Laboratory data

compound, source, pressure derivative of the bulk modulus
"Sn (β, isothermal)", measured, 2.715
"ZnAl2O4 (Fd-3m, powder, spinel, isothermal, 3rd-order Birch-Murnaghan fit, 298 K)", measured, 4.9
NaCl (300 K), measured, 5.38
Tl, measured, 3